In2Se3 (γ (hexagonal)) | lab-measured | unit cell a = 7.129 Å, c = 19.382 Å
GdRhPb (P-62m, powder, ZrNiAl type) | lab-measured | unit cell a = 7.697 Å, c = 3.826 Å
PbO (yellow, orthorhombic) | lab-measured | unit cell a = 5.47 Å, b = 4.733 Å, c = 5.871 Å
Mn3(PO4)2(OH)2(H2O)4 (bermanite) | lab-measured | unit cell a = 5.425 Å, b = 19.21 Å, c = 5.425 Å
CoGa2O4 (Fd-3m, spinel, quenched from 1273 K) | lab-measured | unit cell a = 8.321 Å
Cr2Se3 (hexagonal) | lab-measured | unit cell a = 6.28 Å, c = 11.64 Å
Ba4.5Ca4.5Al9Si12O42(SO4)2(OH)5 (P6/mmm, wenkite) | lab-measured | unit cell a = 13.528 Å, c = 7.471 Å
Po (cubic, 283 K) | lab-measured | unit cell a = 3.345 Å